Measured properties

Measurements on Na2SO4 (at 589 nm, thenardite, middle principal value) yield a refractive index of 1.5.

Measurements on InP (at 95.4 nm) yield a refractive index of 0.73.

Measurements on PbZrO3 (at 589 nm, greatest principal value) yield a refractive index of 2.2.

Measurements on Mg2Ca0.2Fe0.5Al5.3Si4O17.6(OH)2.4 (at 589 nm, yoderite, greatest principal value) yield a refractive index of 1.7.

By experiment, one obtains for Al2Si4O10(OH)2 (at 589 nm, pyrophyllite, single value for birefringent mineral) a refractive index of 1.6.

Measurements on KNd(SO4)2(H2O)2 (at 589 nm, greatest principal value) yield a refractive index of 1.6.

By experiment, one obtains for SrTiO3 (at 656.3 nm, Verneuil boule) a refractive index of 2.4.

Measurements on NaHSi2O4(OH)2(H2O)2 (Pmna, at 589 nm, kanemite, middle principal value) yield a refractive index of 1.5.

By experiment, one obtains for Si (at 2150 nm) a refractive index of 3.5.

By experiment, one obtains for LiNbO3 (at 650 nm, along c, 298 K) a refractive index of 2.2.

Measurements on NaCaB5O6(OH)6(H2O)5 (at 589 nm, ulexite) yield a refractive index of 1.5.

Measurements on CuI (F-43m, at 1064 nm, zincblende) yield a refractive index of 2.2.

Measurements on GaN (P63mc, film, at 600 nm, wurtzite, in the basal plane) yield a refractive index of 2.4.

Measurements on CuPbFe2(SO4)2(OH)6(H2O) (beaverite, natural mineral plates in mixture with plumbojarosite, in the basal plane) yield a refractive index of 1.8.

Measurements on Li2Si2O5 (amorphous, at 589 nm, glass) yield a refractive index of 1.5.

Measurements on Ba2NaNb5O15 (Cmm2, at 457.9 nm, orthorhombic tungsten bronze, middle principal value, 303 K) yield a refractive index of 2.4.

Measurements on Ca2SiO4 (at 589 nm, larnite (β), least principal value) yield a refractive index of 1.7.

Measurements on MnFe2(PO4)2(OH)2(H2O)8 (P-1, at 589 nm, laueite, middle principal value) yield a refractive index of 1.7.

Measurements on Ca1.98Na0.015Al1.985Fe0.94Mn0.02Mg0.025Si3.06O12(OH) (at 589 nm, epidote, natural, middle principal value) yield a refractive index of 1.8.

Measurements on LiNO3 (at 589 nm, rhombohedral, along c) yield a refractive index of 1.4.

Measurements on TiN0.6C0.4 (at 650 nm) yield a refractive index of 1.4.

Measurements on KCa4FSi8O20(H2O)8 (at 589 nm, apophyllite, optically positive sample, in the basal plane) yield a refractive index of 1.5.

Measurements on La2(SO4)3(H2O)9 (hexagonal, single value listed) yield a refractive index of 1.6.

By experiment, one obtains for SiC (at 589 nm, in the basal plane) a refractive index of 2.6.